Measured properties

## Na (for Na)
Measured results
vacancy formation energy: 9.1 kcal/mol

## In
Measured results
vacancy formation energy: 13.1 kcal/mol